Values from experiment

compound, source, bond length [Å]
"BeO (four-coordinate metal, for Be-O)", experimental, 1.649
Gd10Cl17C4 (for C-C), experimental, 1.47
"Mn2B (I4/mcm, CuAl2 type, for Mn-B)", experimental, 2.198
"Ti (to 6 neighbours in same close-packed layer, for Ti-Ti, 298 K)", experimental, 2.95
"La1.85Sr0.15CuO4 (La-O(2), longer bond, for La-O)", experimental, 2.73
"Mg2SiO4 (Pnma, forsterite, Mg(2)-O(3), two longer bonds, for Mg-O)", experimental, 2.22
"VO2 (P21/c, monoclinic, low-temperature, shortest of six V-O distances, for V-O)", experimental, 1.7628
"Mn10Sb2As2Si2O24 (Cc, parwelite, mean over polyhedron, for As-O)", experimental, 1.68
"Mn(OH)2 (CdX2 type, for Mn-O)", experimental, 2.196
"LiFePO4 (Pnma, olivine type, T-O(1) bond, shortest in tetrahedron, for P-O)", experimental, 1.519
"Cu2S (P21/c, low chalcocite (monoclinic), average of triangularly coordinated Cu-S bonds, for Cu-S)", experimental, 2.33
"CuMn2O4 (Fd-3m, for Cu-O)", experimental, 2.04
"U3Si (I4/mcm, body-centered tetragonal, for U-U)", experimental, 3.02
"Cd3(AsO4)2 (P21/c, graftonite structure, shortest of several distances, for Cd-O)", experimental, 2.106
"Nb3Cl5O2 (Pnnm, Nb1-O, for Nb-O, 295 K)", experimental, 2.005
"ZrC (Fm-3m, rock-salt, for Zr-C)", experimental, 2.341
"S (S6·S10, mean within S6 molecules, for S-S, 163 K)", experimental, 2.062
"CaS (Fm-3m, rock-salt, for Ca-S)", experimental, 2.83
"FeP4 (orthorhombic high-pressure (p), average, P atoms with two P neighbours, for P-P)", experimental, 2.266
"SiO2 (amorphous, film, pyrolytic oxide from silane, deposited at 340 C, for Si-O, 298 K)", experimental, 1.62
"TiO2 (P42/mnm, rutile, 4 of 6 bonds, for Ti-O)", experimental, 1.944
"Ti5O9 (P-1, triclinic, mean of Ti(3) octahedron, for Ti-O, 298 K)", experimental, 2
"Zn2NaP3O10(H2O)9 (mean over all PO4 tetrahedra, for P-O)", experimental, 1.544
"Al2SiO5 (Pnma, sillimanite, for Si-O)", experimental, 1.62